composition, source, static permittivity
"Zr0.91Sn0.09TiO4 (ceramic, microwave frequency, hot-forged at 1350 C)", measured, 36
"Pb(Ti0.46Zr0.54)O3 (ceramic, rhombohedral perovskite, clamped, perpendicular to poling axis)", measured, 504
"La2MgTiO6 (ceramic, microwave frequency, sol-gel)", measured, 27
TlBr, measured, 30
"Li0.774Zr0.057NbO3 (ceramic, at 6 GHz)", measured, 39
"Dy(Mg0.5Ti0.5)O3 (ceramic, microwave frequency)", measured, 23
"HgS (α (cinnabar), in the basal plane)", measured, 18
Ba0.2La4Ti3.2O12.6 (at microwave frequency), measured, 42
"SiO2 (amorphous, fused quartz, 293 K)", measured, 3.8
"LiGaO2 (eps11, clamped, along X)", measured, 7
"LaSrAlTiO6 (ceramic, at 7 GHz, 0.25 wt% B2O3 added)", measured, 34
"SrSO4 (celestite, at 400 MHz; macro axis, along b)", measured, 18
AlN (at 10 GHz), measured, 8.9
"CaF2 (Fm-3m, fluorite, radio frequencies, natural mineral)", measured, 6.6
"PbO (Pbcm, β-PbO massicot, orthorhombic)", measured, 26
Sr0.48Ba0.52Nb2O6 (along c), measured, 380
"NH4H2PO4 (tetragonal -42m, in the basal plane, 298 K)", measured, 56
"Pb0.94Sr0.05La0.01(Zr0.58Ti0.42)O3 (ceramic, perovskite, poled, free (constant stress), along poling axis, at 1 kHz, 97-98% dense)", measured, 608
"BaF2 (cubic, at 2 MHz)", measured, 7.3
"Bi0.5Na0.5TiO3 (ceramic, rhombohedral, at 100 kHz, 95% dense, 298 K)", measured, 461
"ZnO (P63mc, wurtzite, bulk, along c)", measured, 8.9
"Ba3V4O13 (ceramic, monoclinic, microwave frequency, sintered at 600 °C)", measured, 9.6
"CaCO3 (calcite, Iceland spar, at 400 MHz, in the basal plane)", measured, 8.5
"TiO2 (film, polycrystalline film on sulfur-treated GaAs, post-metallization annealed at 350 C)", measured, 66